For Tc₃W₂, the band gap is zero.

What is the band gap of Mo₆S₈Tb? It has none, as it is a metal.